Values from experiment

K (enthalpy of atomisation at 298 K, 298 K) by measurement -> cohesive energy 21.5 kcal/mol
Rh (sublimation enthalpy at 298 K, 298 K) by measurement -> cohesive energy 134.2 kcal/mol
B (heat of sublimation; value disputed, 298 K) by measurement -> cohesive energy 133.84 kcal/mol
Be (P63/mmc, hcp, enthalpy of atomization, 298 K) by measurement -> cohesive energy 78.25 kcal/mol
Pt (enthalpy of formation of gaseous atoms at 298 K, 298 K) by measurement -> cohesive energy 135 kcal/mol
Li (heat of sublimation, approximate) by measurement -> cohesive energy 39 kcal/mol
Cu (Fm-3m, fcc, heat of sublimation) by measurement -> cohesive energy 81.1 kcal/mol
Ce (enthalpy of atomisation at 298 K, 298 K) by measurement -> cohesive energy 99.5 kcal/mol
GaP (F-43m, sphalerite, heat of atomization from formation and evaporation heats) by measurement -> cohesive energy 168.8 kcal/mol
Ta (0 K) by measurement -> cohesive energy 186.6 kcal/mol
Pd (energy of vaporization) by measurement -> cohesive energy 92.7 kcal/mol
Mn (sublimation enthalpy to monatomic gas at 298 K, 298 K) by measurement -> cohesive energy 67.2 kcal/mol
KF (Fm-3m, rock-salt) by measurement -> cohesive energy 175.8 kcal/mol
Na (bcc, heat of sublimation) by measurement -> cohesive energy 25.92 kcal/mol
Rb (heat of sublimation) by measurement -> cohesive energy 18.9 kcal/mol
Mg (enthalpy of atomisation at 298.15 K, 298.15 K) by measurement -> cohesive energy 35.6 kcal/mol
Ce (enthalpy of atomisation at 298 K, 298 K) by measurement -> cohesive energy 101 kcal/mol
Na (enthalpy of atomisation at 298 K, 298 K) by measurement -> cohesive energy 25.8 kcal/mol
Mn (heat of sublimation to atoms at 25 C, 298 K) by measurement -> cohesive energy 66.7 kcal/mol
Mg (heat of sublimation, 298 K) by measurement -> cohesive energy 35.9 kcal/mol
Au (enthalpy of atomisation at 298 K, not 0 K, 298 K) by measurement -> cohesive energy 82.92 kcal/mol
Rb (0 K) by measurement -> cohesive energy 19.8 kcal/mol
Ti by measurement -> cohesive energy 112.6 kcal/mol
C (enthalpy of formation of gaseous atoms, 298 K) by measurement -> cohesive energy 171.3 kcal/mol